Reported measurements

Q: What linear thermal expansion coefficient has been measured for V (1073 K)?
A: 10.9 10⁻⁶/K.

Q: What linear thermal expansion coefficient has been measured for La (polycrystal, fcc, 900 K)?
A: 10.8 10⁻⁶/K.

Q: What linear thermal expansion coefficient has been measured for Te (along c, 295 K)?
A: -2.9 10⁻⁶/K.

Task: give the experimental result for W (fibre).
Answer: linear thermal expansion coefficient 4.3 10⁻⁶/K